Laboratory data

Researchers measured Al2SiO5 (Pnnm, andalusite, mean, octahedral Al1 site, for Al-O) and found that its bond length is 1.935 Å.
Researchers measured NiSbS (ullmannite, for Ni-Sb) and found that its bond length is 2.57 Å.
When KAgCO3 (mean Ag-O distance, for Ag-O) is measured, the bond length is 2.42 Å.
Researchers measured K2Ba3(P2O7)2 (Pmn21, shortest Ba-O distance at fully occupied Ba site, for Ba-O, 296 K) and found that its bond length is 2.715 Å.
Researchers measured PbS (Fm-3m, rock salt, for Pb-S, 298 K) and found that its bond length is 2.965 Å.
When KF (for K-F) is measured, the bond length is 2.664 Å.
Researchers measured NaH2PO4 (hydrogen bond with O-O 2.591 A, for O-H) and found that its bond length is 1.003 Å.
When Hg2.82AsF6 (within mercury chains, for Hg-Hg) is measured, the bond length is 2.66 Å.
Researchers measured BN (wurtzite or zincblende form, for B-N) and found that its bond length is 1.57 Å.
Researchers measured Mo (for Mo-Mo, 298 K) and found that its bond length is 2.72 Å.
Researchers measured P4S3 (Pnma, other two P-P bonds in basal triangle, for P-P) and found that its bond length is 2.26 Å.
When Al2O3 (α, for Al-O) is measured, the bond length is 1.915 Å.
When RhAs3 (Im-3, skutterudite, longer edge of anion ring, for As-As, 298 K) is measured, the bond length is 2.56 Å.
Researchers measured AmO2 (Fm-3m, fluorite, for Am-O) and found that its bond length is 2.32 Å.
Researchers measured Bi4(SiO4)3 (for Bi-O) and found that its bond length is 2.15 Å.
When V2O3 (insulating low-temperature phase, shortest V-V pair along hexagonal c, for V-V, along c) is measured, the bond length is 2.75 Å.